Measured properties

According to lab measurements, Fe (bcc, implanted dilute 129mXe impurity, high-field substitutional site, for Xe) has a hyperfine field of 1480 kOe.
In the laboratory, Fe3C (cementite, single-field fit to both sites, for Fe, 298 K) shows a hyperfine field of 208 kOe.